Reported measurements

In the laboratory, GeS (alpha-SnS type) shows a pressure derivative of the bulk modulus of 5.
In the laboratory, Fe7C3 (powder, ferromagnetic, 300 K) shows a pressure derivative of the bulk modulus of 6.9.
According to lab measurements, RbCl (Fm-3m, rock salt, isothermal, 298 K) has a pressure derivative of the bulk modulus of 5.36.
In the laboratory, MnO (Fm-3m, rocksalt (B1), Eulerian finite-strain fit) shows a pressure derivative of the bulk modulus of 4.8.
According to lab measurements, TiO2 (P42/mnm, rutile) has a pressure derivative of the bulk modulus of 7.
In the laboratory, Si (Fd-3m, diamond) shows a pressure derivative of the bulk modulus of 4.4.
According to lab measurements, Mg2SiO4 (Pnma, forsterite) has a pressure derivative of the bulk modulus of 4.4.
In the laboratory, SiO2 (P42/mnm, stishovite, 298 K) shows a pressure derivative of the bulk modulus of 4.3.
In the laboratory, CsCl (isothermal pressure derivative of adiabatic modulus, 298 K) shows a pressure derivative of the bulk modulus of 5.64.
In the laboratory, NaCl (average of several values, 298 K) shows a pressure derivative of the bulk modulus of 5.73.
In the laboratory, ZnFe2O4 (Fd-3m, powder, spinel, isothermal, 3rd-order Birch-Murnaghan fit, 298 K) shows a pressure derivative of the bulk modulus of 4.6.
According to lab measurements, MgSiO3 (Pnma, bridgmanite) has a pressure derivative of the bulk modulus of 4.11.